Ga3Zr5 has a band gap of 0 eV. It is a metal.

Take the band gap of barium zirconium oxide to be around 5.3 eV.

Sb2Zr3 has a band gap of 0 eV. It is a metal.

For SiZr3, the band gap is zero.